Mg2Si (polycrystal, 1.4e+20 carriers per cm³, n-type, 2 at% Bi doped, sintered, Hall) by measurement -> electron mobility 74.8 cm²/(V s)
CdSnP2 (I-42d, 5e+14 carriers per cm³, chalcopyrite, n-type, Cu doped, heavily compensated, 300 K) by measurement -> electron mobility 800 cm²/(V s)
HgBr0.25I1.75 by measurement -> electron mobility 30 cm²/(V s)
InSb (5e+14 carriers per cm³, n-type, donor concentration given, Hall, 77 K) by measurement -> electron mobility 600000 cm²/(V s)
Ge (film, 6.2e+19 carriers per cm³, n-type, P-doped, epitaxial, optical Drude mobility) by measurement -> electron mobility 239 cm²/(V s)
CdSe (highest experimental value, Hall, 77 K) by measurement -> electron mobility 5000 cm²/(V s)
InP (3.2e+08 carriers per cm³, undoped, annealed, semi-insulating, Fe-contaminated, Hall) by measurement -> electron mobility 4220 cm²/(V s)
TiC0.96 (Hall, 298 K) by measurement -> electron mobility 11 cm²/(V s)
C (monolayer, graphene, in the basal plane, 298 K) by measurement -> electron mobility 250000 cm²/(V s)
SnO2 (film, 3e+20 carriers per cm³, degenerate n-type, magnetron sputtered film, 298 K) by measurement -> electron mobility 13 cm²/(V s)
PbS (purest material, drift, 300 K) by measurement -> electron mobility 800 cm²/(V s)
Ce0.075Co4Sb12 (1.4e+20 carriers per cm³, filled skutterudite, n-type, Hall, 298 K) by measurement -> electron mobility 41 cm²/(V s)
PtSb2 (n-type, heavily Te doped, Hall, 77 K) by measurement -> electron mobility 222 cm²/(V s)
In2O3 (film, 1.8e+20 carriers per cm³, H-doped, 1.9-6.3 at.%, Hall) by measurement -> electron mobility 130 cm²/(V s)
Ga0.92Al0.08As (film, 3e+15 carriers per cm³, n-type, S-doped, deuterium plasma passivated, Hall, 300 K) by measurement -> electron mobility 1630 cm²/(V s)
In2O3 (film, 6e+20 carriers per cm³, Sn-doped (ITO)) by measurement -> electron mobility 35 cm²/(V s)